Measured properties

In the laboratory, PbTe (lattice part, 300 K) shows a thermal conductivity of 0.02 W/(cm K). According to lab measurements, SrTiO3 (Pm-3m, cubic perovskite, 973 K) has a thermal conductivity of 0.06 W/(cm K). According to lab measurements, CrSi2 (polycrystal, 1273 K) has a thermal conductivity of 0.042 W/(cm K). According to lab measurements, Mo (purity at least 99.9%, 80 K) has a thermal conductivity of 2.09 W/(cm K). In the laboratory, InAs0.8P0.2 (polycrystal, melt-grown, 500 K) shows a thermal conductivity of 0.09 W/(cm K). In the laboratory, GaN (n-type) shows a thermal conductivity of 2.2 W/(cm K). According to lab measurements, Al2O3 (ceramic, 99.5% alumina substrate) has a thermal conductivity of 0.37 W/(cm K). According to lab measurements, MnSi1.73 (polycrystal, 1373 K) has a thermal conductivity of 0.06 W/(cm K). According to lab measurements, Al2O3 (α, 673 K) has a thermal conductivity of 0.128 W/(cm K). In the laboratory, NaCl (440 K) shows a thermal conductivity of 0.0439 W/(cm K). According to lab measurements, SiC (P63mc, 4H, semi-insulating, along c, 373 K) has a thermal conductivity of 2.6 W/(cm K). According to lab measurements, Bi2Te3 (sample resistivity 0.0010 ohm cm) has a thermal conductivity of 0.02 W/(cm K). According to lab measurements, GaAs0.25Sb0.75 (ceramic, total, hot pressed, 300 K) has a thermal conductivity of 0.058 W/(cm K). According to lab measurements, Ti (P63/mmc, hcp, 293 K) has a thermal conductivity of 0.172 W/(cm K). In the laboratory, Zr (973 K) shows a thermal conductivity of 0.24 W/(cm K). According to lab measurements, Cu2O (fused from sintered pieces in oxygen, 297 K) has a thermal conductivity of 0.0604 W/(cm K).